Values from experiment

composition	resistivity (measured) [μΩ cm]
Cu0.030Au0.970 (alloy, composition converted from wt%, 300 K)	3.62
Au (1073 K)	9.0909
Na (Im-3m, bcc, 295 K)	4.84
Ta2N (293 K)	263
Fe (conductivity, very pure, soft, annealed, 195 K)	5.319
SrVO3 (film, perovskite, conductivity)	28.6
Ag (conductivity, 999.8 fine, 291 K)	1.63
Pd0.5822Cu0.4178	44.7
Rb (conductivity, solid, 291 K)	12
Al0.9889Mg0.0111 (273 K)	2.96
LaNiO3 (approximate, 77 K)	70
Co2Si	66.2